Experimental results

composition	thermal conductivity (experimental) [W/(m K)]
U (α, 900 K)	41.3
W (273 to 373 K)	163.3
SiC (ceramic, sintered, density 3.1 g/cm3, 873 K)	55
Bi (lattice part, binary direction, along a, 80 K)	11
Nd (smoothed by polynomial fit, 1200 K)	22.798
Si3N4	100
Bi40Te58.5Se1.5 (4.3e+19 carriers per cm³, n-type, in the basal plane, 300 K)	1.7